Measured properties

Au | lab-measured | thermal conductivity 2.913 W/(cm K)
Pt (900 K) | lab-measured | thermal conductivity 0.737 W/(cm K)
ZrN (ceramic, hot-pressed, density 6.50 g/cm3, 1758.2 K) | lab-measured | thermal conductivity 0.244 W/(cm K)
Ce2S3 (resolidified from melt, 1573 K) | lab-measured | thermal conductivity 0.011 W/(cm K)
In (20 K) | lab-measured | thermal conductivity 1.83 W/(cm K)
U (Cmcm, A20, 273 K) | lab-measured | thermal conductivity 0.24 W/(cm K)
Cu (polycrystal, 573 K) | lab-measured | thermal conductivity 3.77 W/(cm K)
Al (99.996+% pure, 900 K) | lab-measured | thermal conductivity 2.13 W/(cm K)
Mn (provisional value, 273.2 K) | lab-measured | thermal conductivity 0.0768 W/(cm K)
InBi (tetragonal) | lab-measured | thermal conductivity 0.011 W/(cm K)
Fe (99.998+% pure, recommended value, 70 K) | lab-measured | thermal conductivity 2.04 W/(cm K)
Zn (at least 99.9% pure, 14 K) | lab-measured | thermal conductivity 22.4 W/(cm K)